For Rh3Si5Y2, the energy gap is zero. Yttrium is metallic, so its energy gap is 0 eV.